Values from experiment

formula	formation enthalpy (experimental) [kcal/mol]
UOBr3 (298 K)	-236
FeSi2.33 (α-lebeanite, 298 K)	-14
PtS (298 K)	-20.8
Cr(OH)3 (298 K)	-247.1
Ba(OH)2	-219.1
AgI (F-43m, zinc blende (γ))	-14.91
RbClO3 (298 K)	-93.8
Ta2Si (298 K)	-29.3
Ti5Si3 (298 K)	-138
Hg(ONC)2 (298 K)	64
CuCl (298 K)	-32.6
BeO (298 K)	-145
BaI2	-140
NaF (NaCl type, 298 K)	-136
SrS (alternative value)	-113
Ni2Al3 (298 K)	-67.5
CuWO4	-250
Ga2Cl4	-168.2
Na3Hg (298 K)	-11
CaBr2 (298 K)	-162.2
LaAl4 (298 K)	-42.2
Ca(OH)2 (rhombic)	-235.8
PdAl (298 K)	-39
Zn(NH2)2 (298 K)	-38.8